formula	linear thermal expansion coefficient (experimental) [10⁻⁶/K]
B4C	5.37
Cr3C2 (Pnma, orthorhombic D5_10 type, 298 to 1273 K)	9.95
Al2O3 (ceramic, transparent lamp-tube alumina)	8
Mg (polycrystal, hcp)	24.5
La2Zr1.8Ta0.2O7 (1273 K)	8.7
C (Fd-3m, diamond, 300 K)	1.18
CuAl2 (I4/mcm, C16)	16.1
SiO2 (low cristobalite, 273 to 473 K)	24.3